According to lab measurements, CsCl (Pm-3m, CsCl structure, 500 Hz to 20 MHz, 300 K) has a static permittivity of 6.98.